Task: give the experimental result for Sr2MnWO6 (cubic, (NH4)3FeF6 type, calculated from lattice constant).
Answer: density 6.6 g/cm³